Rh (fcc, calorimetric, 0 K) was studied experimentally, and its Debye temperature equals 480 K.
MgO was studied experimentally, and its Debye temperature equals 900 K.
As measured, B (R-3m, α-rhombohedral, 0 K) is found to have a Debye temperature of 1430 K.
Co (average over temperature range of specific-heat data, calorimetric) was studied experimentally, and its Debye temperature equals 445 K.
As measured, NaI (Fm-3m, NaCl type, from X-ray Debye-Waller factors, diffraction) is found to have a Debye temperature of 144 K.
As measured, Al2O3 is found to have a Debye temperature of 980 K.
Mn (from liquid-helium-range heat capacity, calorimetric) was studied experimentally, and its Debye temperature equals 410 K.
C8KH0.8 (calorimetric) was studied experimentally, and its Debye temperature equals 350.3 K.
Lu (approximate value) was studied experimentally, and its Debye temperature equals 166 K.
Sn (Fd-3m, α (grey), calorimetric) was studied experimentally, and its Debye temperature equals 212 K.
As measured, As (from specific heat at half the Dulong-Petit value, calorimetric) is found to have a Debye temperature of 285 K.
Sn (approximate value) was studied experimentally, and its Debye temperature equals 185 K.
As measured, Bi (limit T to 0 K, calorimetric) is found to have a Debye temperature of 120 K.
Ti0.596Nb0.404 (from VRH-averaged elastic constants, elastic) was studied experimentally, and its Debye temperature equals 291 K.
As measured, Cd (from heat capacity at moderate temperatures, calorimetric) is found to have a Debye temperature of 164 K.
As measured, TmTe (Fm-3m, NaCl structure, elastic) is found to have a Debye temperature of 193 K.
Pr (effective value at T near half the Debye temperature, calorimetric) was studied experimentally, and its Debye temperature equals 120 K.
As measured, Fe (α, bulk) is found to have a Debye temperature of 470 K.
As measured, MnO (elastic, 298 K) is found to have a Debye temperature of 533 K.
As measured, N2 (solid, from low-temperature heat capacity, calorimetric) is found to have a Debye temperature of 68 K.
As measured, Bi (extrapolated to infinite temperature) is found to have a Debye temperature of 120 K.
As measured, Fe (α, calorimetric) is found to have a Debye temperature of 465 K.
As measured, ZrCo2Zn20 (Fd-3m, calorimetric) is found to have a Debye temperature of 324 K.
Pb (calorimetric) was studied experimentally, and its Debye temperature equals 106 K.